Experimental results

formula	standard entropy (measured) [J/(mol K)]
Mn (298 K)	31.76
ReCl3 (hexagonal, 298 K)	123.8
C (Fd-3m, diamond, 298 K)	2.37
CdSe (α, 298.15 K)	86.3
SiI4 (Pa-3, 298 K)	258.1
KHF2 (298 K)	104
Mg3Sb2 (298 K)	136.7
Mn2B (tetragonal, 298 K)	66.4
VCl2 (hexagonal, 298 K)	97.1
Al4C3 (trigonal, 298.15 K)	89
FeO (wustite)	57.49
SiO2 (α-quartz, 298.15 K)	41.34